Reported measurements

SmCl3(H2O)6 by measurement -> melting point 143 °C